Experiment gives LiNb3O8 (monoclinic) a monoclinic angle β of 107.34 °.

Experiments find that LiFe0.90Mn0.10SO4F (monoclinic) has a monoclinic angle β of 119.79 °.

Experiments find that Pb3In6.67S13 (monoclinic) has a monoclinic angle β of 90.856 °.

Experiments find that YTaO4 (M' (monoclinic)) has a monoclinic angle β of 96.08 °.

Experiment gives TaSe3 (monoclinic, high-pressure form, prepared at 2 GPa and 700 C) a monoclinic angle β of 109.6 °.

Experiment gives Na2Mg3Fe2Si8O22(OH)2 (magnesio-riebeckite, 298 K) a monoclinic angle β of 105 °.

Experiments find that AgSbS2 (miargyrite, monoclinic) has a monoclinic angle β of 98.63 °.

Experiments find that BaGa2Si2O8 (feldspar) has a monoclinic angle β of 115 °.

Experiments find that KNa2CeSi8O19(H2O)5 (AV-5) has a monoclinic angle β of 93.654 °.

Experiments find that AlPO4 (monoclinic) has a monoclinic angle β of 117.82 °.

Experiments find that Tb0.90Y0.10Co3B2 (6.5 K) has a monoclinic angle β of 90.099 °.

Experiment gives AgTl(VO3)2 (diopside structure) a monoclinic angle β of 102.32 °.

Experiments find that Na2OsF6 (II, Na2SnF6 type) has a monoclinic angle β of 117.4 °.

Experiment gives Zn(OH)Cl (α, α-Cu(OH)Cl type) a monoclinic angle β of 108.95 °.

Experiment gives SiO2 (MX-1 tridymite, average structure, 295 K) a monoclinic angle β of 91.51 °.

Experiment gives Ca2SiO4 (powder, β, stabilised with 0.25% Cr2O3) a monoclinic angle β of 94.6 °.

Experiment gives Na5P3O10 (II) a monoclinic angle β of 93 °.

Experiment gives SrIrO3 (powder, monoclinic distorted 6H) a monoclinic angle β of 93.26 °.

Experiments find that Pt5Se4 has a monoclinic angle β of 101.59 °.

Experiment gives Ca9Si6O18H2(OH)8(H2O)6 (jennite, A-centred monoclinic subcell) a monoclinic angle β of 101.9 °.

Experiment gives PtTa2Se7 (123 K) a monoclinic angle β of 109.28 °.

Experiments find that CaZnSiO4(H2O) (clinohedrite) has a monoclinic angle β of 103.9 °.

Experiment gives Dy2(WO4)3 a monoclinic angle β of 109.47 °.

Experiments find that Lu2S3 (Er3ScS6 type, high-pressure form) has a monoclinic angle β of 109.07 °.

Experiments find that Al(UO2)2(VO4)2(OH)(H2O)11 (vanuralite) has a monoclinic angle β of 103 °.

Experiment gives RbPb2Cl5 (monoclinic) a monoclinic angle β of 90.12 °.

Experiments find that Ca2(Mg4.6Al1.4)(Si2.5Al5.5)O20(OH)4 (clintonite) has a monoclinic angle β of 100.3 °.

Experiments find that HNO3 (monoclinic) has a monoclinic angle β of 90 °.

Experiments find that H(H2O)2Tc8Br13 has a monoclinic angle β of 102.62 °.

Experiments find that KFe3(FeSi3O10)(OH)2 (ferriannite, monoclinic) has a monoclinic angle β of 100.07 °.

Experiment gives TbP5O14 (monoclinic I) a monoclinic angle β of 90.52 °.

Experiment gives Zn3(PO4)2 (monoclinic) a monoclinic angle β of 105.02 °.